| formula | density [g/cm³], measured |
|---|---|
| GeBi2Te4 (trigonal, X-ray density) | 7.512 |
| TlI (α) | 7.07 |
| MnSn(OH)6 (tetrawickmanite) | 3.65 |
| Al2(PO4)(OH)3 (C2/m, augelite, measured specific gravity) | 2.696 |
| Al7O3(BO3)(SiO4)3 (Pnma, dumortierite, from lattice constants) | 3.39 |
| VO2 (specific gravity) | 4.65 |
| Cu2Se (Fm-3m, α) | 7.1 |
| U (Cmcm, alpha, orthorhombic, calculated from lattice constants, 298 K) | 19.07 |
| Hg (solid, solid at melting point, 234 K) | 14.2 |
| ZrSiO4 (I41/amd, zircon) | 4.76 |
| RaBr2 | 5.78 |
| Nb3B4 (orthorhombic, theoretical density) | 7.28 |
| Pb (approximate value, 298 K) | 11.34 |
| TeI4 (orthorhombic, 298 K) | 5.05 |
| C (P63/mmc, graphite) | 2.227 |
| HgCl (I4/mmm, calomel, 299 K) | 7.166 |